Experimental results

[measured] Ta2C (hcp (L'3)): melting point = 3400 °C
[measured] Pd: melting point = 1541 °C